Researchers measured Au0.703Cu0.297 (composition converted from wt%, 273 K) and found that its thermal conductivity is 55.6 W/(m K).

When Mg3Si4O10(OH)2 (talc, parallel to cleavage plane, average, in the basal plane) is measured, the thermal conductivity is 11.5 W/(m K).

Researchers measured Mg (99.9% pure, 293 K) and found that its thermal conductivity is 171 W/(m K).

When Al2O3 (ceramic, corrected to zero porosity, 873 K) is measured, the thermal conductivity is 9.13 W/(m K).

Researchers measured Sb (194 K) and found that its thermal conductivity is 31 W/(m K).

Researchers measured Mg (standard conditions) and found that its thermal conductivity is 156 W/(m K).

Researchers measured Cu24.8Nb2Sn7.2S32 (polycrystal, colusite, disordered, lattice part, sintered at 973 K, 670 K) and found that its thermal conductivity is 0.51 W/(m K).

Researchers measured BeO (ceramic, corrected to zero porosity, 873 K) and found that its thermal conductivity is 46.98 W/(m K).